Reported measurements

Fe3O4 (polycrystal, magnetite, spinel, for Fe, 1023 to 1273 K) | measured | diffusion prefactor D0 5.2 cm²/s
CaO (polycrystal, for Ca, 1123 to 1873 K) | measured | diffusion prefactor D0 0.4 cm²/s
Co0.799Ni0.201 (for Co, 1118 to 1261 K) | measured | diffusion prefactor D0 5.96 cm²/s
Ta (Im-3m, bcc, for D) | measured | diffusion prefactor D0 0.00046 cm²/s
TiAl (γ, Arrhenius regime, below about 1450 K, for Ti) | measured | diffusion prefactor D0 0.0143 cm²/s
SiO2 (amorphous, molecular hydrogen in fused silica, for H2) | measured | diffusion prefactor D0 0.000565 cm²/s
Zn (for Zn, along c, 513 to 691 K) | measured | diffusion prefactor D0 0.13 cm²/s
Mo (Im-3m, bcc, bulk self-diffusion, for Mo) | measured | diffusion prefactor D0 0.5 cm²/s
Al2O3 (for O, along normal to (1-102), 1858 to 2113 K) | measured | diffusion prefactor D0 640000 cm²/s
CePO4 (monazite, synthetic monazite, for Pb, 1423 to 1623 K) | measured | diffusion prefactor D0 9400 cm²/s
Pt (Fm-3m, fcc, lattice self-diffusion, for Pt) | measured | diffusion prefactor D0 0.33 cm²/s
Al (dilute, for Pb) | measured | diffusion prefactor D0 50 cm²/s
Pu0.2Zr0.8 (εβ, intrinsic diffusion in a concentration gradient, for Pu, 1023 to 1173 K) | measured | diffusion prefactor D0 0.6 cm²/s
CaO (for Ca, 1173 to 1673 K) | measured | diffusion prefactor D0 0.4 cm²/s
Mg2SiO4 (forsterite, for Mg, 1573 to 1773 K) | measured | diffusion prefactor D0 0.0041 cm²/s
Al0.5849Zn0.4151 (polycrystal, for Zn, 585 to 782 K) | measured | diffusion prefactor D0 0.229 cm²/s
Ta (for N, 1073 to 1573 K) | measured | diffusion prefactor D0 0.24 cm²/s
Pr (polycrystal, β, for Fe) | measured | diffusion prefactor D0 0.004 cm²/s
Si (neutral-vacancy term, intrinsic, for Si) | measured | diffusion prefactor D0 560 cm²/s
Si (amorphous, film, hydrogenated a-Si:H, p-type, 1000 ppm gas-phase boron doping, deuterium tracer, for H, 403 to 573 K) | measured | diffusion prefactor D0 0.9 cm²/s
Ni (chemical diffusion, 0 to <1 at% Si, for Si, 1373 to 1473 K) | measured | diffusion prefactor D0 1.5 cm²/s
FeO (for Fe, 1048 to 1373 K) | measured | diffusion prefactor D0 0.00073 cm²/s
Mo (self-diffusion, for Mo) | measured | diffusion prefactor D0 4 cm²/s
AgI (α, from 145 C to about 50 C below melting, for I) | measured | diffusion prefactor D0 0.00044 cm²/s